Values from experiment

In the laboratory, Ti (polycrystal, beta, high-energy term of two-exponential fit, for Ti, 1173 to 1813 K) shows an activation energy of diffusion of 60 kcal/mol.